Experimental results

formula	density (lab-measured) [g/cm³]
Y3Al5O12 (Ia-3d, garnet, Yb-doped)	4.6
Al2O3 (white abrasive grain, 99.6% Al2O3)	4